## Mn3Ga (P63/mmc, film, D0_19, sputtered film on Ru (0001), 300 K)
Experimental results
saturation magnetisation: 0.0591 T